Measurements on GeO2 (amorphous) yield a density of 3.6 g/cm³.
Measurements on NaAl11O17 (P63/mmc, β-alumina, 298 K) yield a density of 3.2 g/cm³.
By experiment, one obtains for Cr (Im-3m, bcc (α), X-ray density, 298 K) a density of 7.2 g/cm³.
By experiment, one obtains for Cu (specific gravity, coarsely rounded) a density of 9 g/cm³.
By experiment, one obtains for MgO (cubic) a density of 3.6 g/cm³.
By experiment, one obtains for Li0.508Al0.492 (Fd-3m, B32 (NaTl type)) a density of 1.7 g/cm³.
By experiment, one obtains for Al2O3 (powder, refractory grade powder) a density of 4 g/cm³.
By experiment, one obtains for MgF2 (theoretical density) a density of 3.1 g/cm³.
By experiment, one obtains for ScI3 a density of 4.7 g/cm³.
By experiment, one obtains for HFe3Al2(PO4)4F(H2O)18 (mcauslanite, triclinic) a density of 2.2 g/cm³.
Measurements on Au (fcc) yield a density of 19 g/cm³.
Measurements on Tl0.8K0.2Fe3(SO4)2(OH)6 (dorallcharite) yield a density of 3.9 g/cm³.
Measurements on MnSO4(H2O)5 (293 K) yield a density of 2.1 g/cm³.
By experiment, one obtains for V a density of 6.2 g/cm³.
Measurements on SiC (F-43m, polycrystal, 3C, CVD, commercial PureSiC grade, 298 K) yield a density of 3.2 g/cm³.
By experiment, one obtains for Na2HAsO4(H2O)7 (printed as specific gravity) a density of 1.9 g/cm³.
Measurements on NbSnS2 (P63/mmc, powder, X-ray density) yield a density of 5.5 g/cm³.
Measurements on Pt (near STP) yield a density of 22 g/cm³.
Measurements on Ba(La0.5Nb0.5)O3 (perovskite-type) yield a density of 6.2 g/cm³.
Measurements on K2SiF6 (cubic, 290 K) yield a density of 2.7 g/cm³.
Measurements on S (beta, 293 K) yield a density of 2 g/cm³.
Measurements on Y5Ge3 (P63/mcm, hexagonal) yield a density of 5.4 g/cm³.
Measurements on SrCO3 (Pnma, strontianite, calculated from unit cell) yield a density of 3.8 g/cm³.
Measurements on NaAlSiO4 (nephelite, specific gravity) yield a density of 2.6 g/cm³.
Measurements on Fe3Al2(SiO4)3 (almandine garnet) yield a density of 4.3 g/cm³.
Measurements on K4MnCl6 (chloromanganokalite) yield a density of 2.3 g/cm³.
Measurements on Ar (solid, solid argon) yield a density of 1.8 g/cm³.
Measurements on MoBe12 (ceramic, 298 K) yield a density of 3 g/cm³.
By experiment, one obtains for Tc2Al3 a density of 6 g/cm³.
By experiment, one obtains for Ti (polycrystal, commercially pure, annealed sheet) a density of 4.5 g/cm³.
Measurements on Mo (rounded to integer) yield a density of 10 g/cm³.
Measurements on SiO2 (quartz, rose-quartz, specific gravity) yield a density of 2.6 g/cm³.